{"formula": "CoCr2O4", "source": "measured", "magnetic order": "ferrimagnetic"}
{"formula": "Tb3Ga5O12 (powder, garnet)", "source": "measured", "magnetic order": "antiferromagnetic"}